Laboratory data

According to lab measurements, CoSO4(H2O)7 (monoclinic, 298 K) has an elastic constant C35 of -4.7 GPa.